compound, source, standard entropy [J/(mol K)]
"UO3 (monoclinic, 298 K)", measured, 99
"ZrBr2 (trigonal, 298 K)", measured, 115.9
BP, measured, 27
"GaAs (F-43m, zincblende, 298 K)", measured, 63
"ZnS (F-43m, sphalerite, 298 K)", measured, 57.5
"Eu5Sn3S12 (orthorhombic, 298 K)", measured, 724
"MnSiO3 (rhodonite, 298.15 K)", measured, 100.5
"PbCl2 (cotunnite, 298 K)", measured, 136
"Ru (α, 298 K)", measured, 28.5
"LaSe (cubic, 298 K)", measured, 81.2
"AgCl (Fm-3m, chlorargyrite, 298 K)", measured, 96.25
MnSO4 (orthorhombic), measured, 112.1
CaSO3(H2O)2 (298 K), measured, 184
"P (P4 molecular solid, 298 K)", measured, 41
Cd (298 K), measured, 52
CaF2 (298 K), measured, 68.9
NaAlO2, measured, 70.42
Sm2(SO4)3(H2O)8 (monoclinic), measured, 673
V2O5 (298 K), measured, 130.5
"Ti (α, 298 K)", measured, 30.56
Fe2O3 (298 K), measured, 87
"CaSO4(H2O)0.5 (β, fine-grained, 298 K)", measured, 134.3
"MnSiO3 (pyroxmangite, 298.15 K)", measured, 99.4
NiBr2 (298.15 K), measured, 122.4